As measured, KDy2Fe4As4O2 (I4/mmm, 12442) is found to have a superconducting temperature of 37 K.
Rh5P4 (CaFe2O4 type (oP28)) was studied experimentally, and its superconducting temperature equals 1.2 K.
Bi1.5Pb0.5Sr2CaCu2O7.75 (nominal composition) was studied experimentally, and its superconducting temperature equals 97 K.
As measured, Tc6Zr (A12) is found to have a superconducting temperature of 9.7 K.
NbTaTiZrSiV was studied experimentally, and its superconducting temperature equals 4.3 K.
Al (film, ultrathin film between insulating layers, highest value) was studied experimentally, and its superconducting temperature equals 5.7 K.
As measured, Nb3Ge (film, highest value for films) is found to have a superconducting temperature of 23 K.
GeTe (1.5e+21 carriers per cm³) was studied experimentally, and its superconducting temperature equals 0.3 K.